Task: give the experimental result for Ba0.9Ca0.1Ti0.85Zr0.15O3 (ceramic).
Answer: static permittivity 4000

Task: give the experimental result for CdF2 (100 kHz to 10 MHz, 300 K).
Answer: static permittivity 8.33

Q: What static permittivity has been measured for Ca(Pr0.5Nb0.5)O3 (ceramic, perovskite, microwave frequency)?
A: 24.

Task: give the experimental result for Li0.5Sm0.5TiO3 (ceramic, perovskite, microwave frequency (GHz), over 98% dense).
Answer: static permittivity 52.6

Q: What static permittivity has been measured for CoNb2O6 (at 5-500 kHz, along a, 298 K)?
A: 18.4.

Q: What static permittivity has been measured for CaNiSi2O6 (ceramic, at 1 MHz, 94.8% dense, not porosity corrected)?
A: 9.05.

Q: What static permittivity has been measured for CdO?
A: 22.

Q: What static permittivity has been measured for InAs (298 K)?
A: 14.5.

Q: What static permittivity has been measured for Na0.46K0.04Bi0.5TiO3 (rhombohedral, poled, at 1 kHz, along [110], 298 K)?
A: 567.

Q: What static permittivity has been measured for LiGaO2 (eps22, clamped, along Y)?
A: 6.

Q: What static permittivity has been measured for Bi7Ti4NbO21 (at 1 kHz)?
A: 150.

Q: What static permittivity has been measured for AlN (typical of most measurements)?
A: 8.5.

Q: What static permittivity has been measured for Li3AlB2O6 (ceramic, microwave frequency)?
A: 4.9.

Task: give the experimental result for SiO2.
Answer: static permittivity 4.5

Q: What static permittivity has been measured for SrNb2O6 (ceramic, at 6.5 GHz)?
A: 20.1.

Q: What static permittivity has been measured for Na1.8Ag0.2WO4 (ceramic, microwave frequency)?
A: 5.8.